As measured, CaSiO3 (wollastonite, triclinic) is found to have a unit cell of a = 7.88 Å, b = 7.27 Å, c = 7.03 Å. As measured, ZrH2 (tetragonal (fct), face-centred tetragonal cell, 293 K) is found to have a unit cell of a = 4.982 Å, c = 4.449 Å. Ca10(PO4)6CO3(H2O) (carbonate-apatite, apatite type) was studied experimentally, and its unit cell equals a = 9.436 Å, c = 6.883 Å. Nd1.1313Fe4B4 (298 K) was studied experimentally, and its unit cell equals a = 7.123 Å. MoC0.5 (β) was studied experimentally, and its unit cell equals a = 2.995 Å, c = 4.73 Å. As measured, La (P63/mmc, hexagonal ABAC, 293 K) is found to have a unit cell of a = 3.77 Å, c = 12.131 Å. As measured, Li (Im-3m, bcc) is found to have a unit cell of a = 3.46 Å. As measured, La2CuO4 (ceramic, orthorhombically distorted K2NiF4 type) is found to have a unit cell of a = 5.357 Å, b = 5.397 Å, c = 13.14 Å. As measured, PrAs (Fm-3m, NaCl type) is found to have a unit cell of a = 5.997 Å. Zn (P63/mmc, hcp, 293 K) was studied experimentally, and its unit cell equals a = 2.659 Å, c = 4.936 Å. As measured, Ca (Im-3m, γ, bcc) is found to have a unit cell of a = 4.48 Å. YBa2Cu3O7 (123, orthorhombic) was studied experimentally, and its unit cell equals a = 3.82 Å, b = 3.88 Å, c = 11.69 Å.